composition, source, unit cell
"VCl2 (P-3m1, CdI2 type)", experimental, "a = 3.601 Å, c = 5.835 Å"